Fe (at 775 nm) by measurement -> refractive index 2.87
MgO (at 5100 nm) by measurement -> refractive index 1.63
Cs2Fe(SO4)2(H2O)6 (at 671 nm, greatest principal value) by measurement -> refractive index 1.5065
CsI (infrared window) by measurement -> refractive index 1.74